V2O5 (light polarised E||b, along b) was studied experimentally, and its optical gap equals 2.19 eV.
CdTe (F-43m, film, zincblende, direct allowed, flash evaporated, substrate at 175 C, Tauc plot) was studied experimentally, and its optical gap equals 1.49 eV.
As measured, Ce2O3 (optical) is found to have an optical gap of 2.3 eV.
CdTe (film, electrodeposited at 1370 mV, as-deposited, UV-Vis absorption, 298 K) was studied experimentally, and its optical gap equals 1.48 eV.
WS2 (monolayer, approximate value) was studied experimentally, and its optical gap equals 2.1 eV.
As measured, PbBiO2I (powder, diffuse reflectance) is found to have an optical gap of 1.92 eV.
As measured, TiO2 (I41/amd, powder, anatase, undoped, sonochemical, diffuse reflectance) is found to have an optical gap of 3.22 eV.
SiC (24R, excitonic gap) was studied experimentally, and its optical gap equals 2.8 eV.
CrSi2 (absorption edge) was studied experimentally, and its optical gap equals 0.35 eV.
As measured, ZnO (film, N-doped, sputtered in Ar:O2:N2, as-deposited, ellipsometry) is found to have an optical gap of 3.25 eV.
CdS (film, direct; chemical bath, 0.4 mol/L ammonia, nanocrystalline, UV-vis Tauc plot) was studied experimentally, and its optical gap equals 2.42 eV.
As measured, Ge2Sb2Te5 (hexagonal, degenerate p-type, Burstein-Moss shifted) is found to have an optical gap of 0.5 eV.
TiO2 (film, direct allowed Tauc fit, sol-gel, annealed at 200 C, Tauc plot) was studied experimentally, and its optical gap equals 3.8 eV.
As measured, ZnS (powder, high-surface-area photocatalyst powder, batch A, diffuse reflectance) is found to have an optical gap of 3.47 eV.
As measured, CdO (film, 5.4e+20 carriers per cm³, In-doped, Burstein-Moss shifted, pulsed laser deposited at 300 °C) is found to have an optical gap of 2.91 eV.
As measured, CdS (n-type) is found to have an optical gap of 2.4 eV.